Values from experiment

[experimental] Ag0.8Cu0.2I (F-43m, miersite, natural mineral): density = 5.6 g/cm³
[experimental] (NH4)2Mg(SO4)2(H2O)6 (boussingaultite): density = 1.7 g/cm³
[experimental] Er2Si2O7 (P21/c, powder, type D (monoclinic), 293 K): density = 5.8 g/cm³
[experimental] Mn(UO2)2V2O8(H2O)4 (Pnma, fritzscheite): density = 4.4 g/cm³
[experimental] Sm2Si2O7 (type A (tetragonal)): density = 5.7 g/cm³
[experimental] FeSO4(H2O)7 (P21/c): density = 1.9 g/cm³
[experimental] NaBSi3O8 (P-1, reedmergnerite): density = 2.8 g/cm³
[experimental] NdB6 (cubic): density = 5 g/cm³
[experimental] TlF (Pma2, orthorhombic): density = 8.4 g/cm³
[experimental] ZnAl2O4 (theoretical density): density = 4.6 g/cm³
[experimental] Ca10Mg2Al4Si9O34(OH)4 (idocrase): density = 3.2 g/cm³
[experimental] C (Fd-3m, diamond, specific gravity of mineral): density = 3.5 g/cm³